Experimental results

## MnS2 (for Mn, along [001])
Lab-measured results
ordered moment: 5 μB

## LaTiO3 (Pnma, powder, G-type antiferromagnet, for Ti, 10 K)
Lab-measured results
ordered moment: 0.45 μB